Measured properties

Tm2S3 (I-43d, defect Th3P4 type) by measurement -> unit cell a = 8.22 Å